Laboratory data

Experiment gives KCl (Fm-3m, NaCl structure, to CsCl structure (Pm3m)) a transition pressure of 19.3 kbar.